Reported measurements

formula & method & core-level binding energy [eV] \\
\hline
Ca3(VO4)2 (powder, V 2p1/2, for V) & experiment & 524.4 \\
Os (4s, for Os) & experiment & 658.2 \\